U5Ge3 (298 K) | measured | standard entropy 89.6 cal/(mol K)
FeSiO3 (ferrosilite, 298 K) | measured | standard entropy 21.63 cal/(mol K)
HgCl (calomel, 298.15 K) | measured | standard entropy 23.08 cal/(mol K)
Sb2O5 (298 K) | measured | standard entropy 29.9 cal/(mol K)
AgSCN (298 K) | measured | standard entropy 31.3 cal/(mol K)
FeSi2.33 (α-lebeanite, 298 K) | measured | standard entropy 16.6 cal/(mol K)
Co(OH)2 (pink, 298 K) | measured | standard entropy 19 cal/(mol K)
WO2Cl2 (298 K) | measured | standard entropy 48 cal/(mol K)
MgFe2O4 (298 K) | measured | standard entropy 28.3 cal/(mol K)
AgCl (cerargyrite, 298.15 K) | measured | standard entropy 23 cal/(mol K)
NiO (NaCl type, 298 K) | measured | standard entropy 9.1 cal/(mol K)
NiF2 (P42/mnm, rutile, 298 K) | measured | standard entropy 17.6 cal/(mol K)
FeCl3 (298 K) | measured | standard entropy 34 cal/(mol K)
UN1.59 (body-centred cubic, 298 K) | measured | standard entropy 15.54 cal/(mol K)
Ce2S3 (298 K) | measured | standard entropy 43.1 cal/(mol K)
WO3 (298 K) | measured | standard entropy 18.1 cal/(mol K)
Tl2S (298 K) | measured | standard entropy 36 cal/(mol K)
TaC (298 K) | measured | standard entropy 10.11 cal/(mol K)
AgCl (298 K) | measured | standard entropy 22.5 cal/(mol K)
CdCl2(H2O)2.5 (298 K) | measured | standard entropy 55.6 cal/(mol K)
GdS (298 K) | measured | standard entropy 20.69 cal/(mol K)
AuSn (298.15 K) | measured | standard entropy 23.22 cal/(mol K)
KCl (298 K) | measured | standard entropy 19.8 cal/(mol K)
HgSe (298 K) | measured | standard entropy 22.5 cal/(mol K)